CuGaTe2 is a semiconductor with a band gap of 1.23 eV.

SmTe has a band gap of about 0.63 eV.

Another example is Pb0.8Sn0.2Te, with a band gap of 0.2 eV.

Tl2GeTe5 has a band gap of around 0.17 eV.

Another example is HgIn2Te4, with a band gap of 0.86 eV.

Mg3Pb3TeP2O14 is characterized by a band gap of approximately 4.96 eV.